Values from experiment

composition & method & hole mobility [cm²/(V s)] \\
\hline
Hg0.795Cd0.205Te (heavy holes, 77 K) & experiment & 450 \\
CuFeS2 (I-42d, chalcopyrite, p-type, no anisotropy, 300 K) & experiment & 30 \\
ZnO (film, 3.1e+20 carriers per cm³, p-type, As-doped from GaAs substrate, annealed at 700 C, after 90 days, Hall) & experiment & 26.8 \\
Ge0.96Al0.04Te (R3m, polycrystal, 2.9e+21 carriers per cm³, rhombohedral, Hall, 300 K) & experiment & 10.6 \\
C (Fd-3m, film, 1e+16 carriers per cm³, diamond, B-implanted and annealed, highly oriented film, 293 K) & experiment & 80 \\
B12As2 (icosahedral, approximate, flux-grown, high impurity concentration, Hall) & experiment & 25 \\
LaCuOTe (P4/nmm, 1.3e+17 carriers per cm³, bulk sample, 298 K) & experiment & 80.6 \\
ZnO (film, 6e+18 carriers per cm³, p-type, P-doped, MBE on r-plane sapphire) & experiment & 1.5 \\
Si (amorphous, film, hydrogenated amorphous silicon (a-Si:H), drift, 298 K) & experiment & 0.015 \\
GaP (p-type layer, Mg-implanted 2e16 cm-2 at 150 keV, annealed 1000 C, Hall, 298 K) & experiment & 34 \\
PbSe (maximum value, Hall, 300 K) & experiment & 1000 \\
GaSb (1.2e+17 carriers per cm³, p-type, 300 K) & experiment & 680 \\